Laboratory data

[lab-measured] Na2CrO4: melting point = 1070 K
[lab-measured] BrF3 (orthorhombic): melting point = 282 K